In the laboratory, Mn77Fe4Si19 (K) shows a unit cell of a = 13.362 Å, b = 11.645 Å, c = 8.734 Å. In the laboratory, Ba2MnFeF9 (tetragonal) shows a unit cell of a = 20.7 Å, c = 15.511 Å. In the laboratory, NH4I (Pm-3m, CsCl type, low-temperature form, 256 K) shows a unit cell of a = 4.37 Å. In the laboratory, CePdTl (P-62m, Fe2P type) shows a unit cell of a = 7.84 Å, c = 3.963 Å. According to lab measurements, Er4S3(Si2O7) (tetragonal) has a unit cell of a = 11.617 Å. According to lab measurements, RbCrF4 (tetragonal) has a unit cell of a = 7.438 Å, c = 6.442 Å. In the laboratory, Po (simple cubic, room-temperature form) shows a unit cell of a = 3.35 Å. According to lab measurements, Sr5(CrO4)3(Cu0.586O) (P63/m, apatite) has a unit cell of a = 10.029 Å, c = 7.462 Å.